Experimental results

By experiment, one obtains for Fe (minimum over crystal directions, 298 K) a shear modulus of 60 GPa.

Measurements on Si (298 K) yield a shear modulus of 70 GPa.

Measurements on Na2Si2O5 (amorphous) yield a shear modulus of 23 GPa.

By experiment, one obtains for Ni (polycrystal, soft nickel, 298 K) a shear modulus of 76 GPa.

By experiment, one obtains for Al (polycrystal, 99.5% purity) a shear modulus of 27 GPa.

By experiment, one obtains for Cu (polycrystal, wire softened by heating and quenching) a shear modulus of 46 GPa.

Measurements on KI yield a shear modulus of 6.2 GPa.

Measurements on Y3Ga5O12 (Ia-3d, garnet, average from measured elastic constants) yield a shear modulus of 92 GPa.

By experiment, one obtains for Ce (fcc) a shear modulus of 12 GPa.

Measurements on Ni (cold drawn) yield a shear modulus of 79 GPa.

By experiment, one obtains for HfC (Fm-3m, B1 NaCl) a shear modulus of 193 GPa.

Measurements on Sn (I41/amd, polycrystal, white tin (β)) yield a shear modulus of 16 GPa.

By experiment, one obtains for Cd (291 K) a shear modulus of 23 GPa.

Measurements on ZrC (face-centred cubic) yield a shear modulus of 173 GPa.

By experiment, one obtains for In (tetragonal) a shear modulus of 3.8 GPa.

Measurements on Mg (single-crystal modulus for specimen axis along the given direction, in the basal plane) yield a shear modulus of 17 GPa.

Measurements on As2S3 (amorphous) yield a shear modulus of 6.9 GPa.

Measurements on Pu (polycrystal, alpha, 298 K) yield a shear modulus of 41 GPa.

By experiment, one obtains for Ni (approximate value) a shear modulus of 78 GPa.

By experiment, one obtains for Fe0.651Ni0.349 (polycrystal, 298 K) a shear modulus of 57 GPa.

Measurements on SiO2 (α-quartz, isotropic average from single-crystal data, 298 K) yield a shear modulus of 44 GPa.

By experiment, one obtains for Ag (polycrystal, annealed, commercial purity) a shear modulus of 30 GPa.

By experiment, one obtains for Mo a shear modulus of 115 GPa.

Measurements on InSb (isotropic average) yield a shear modulus of 23 GPa.